Measured properties

In2Te3 (high-temperature, sphalerite, 298 K) by measurement -> electron mobility 50 cm²/(V s)
HgTe by measurement -> electron mobility 17000 cm²/(V s)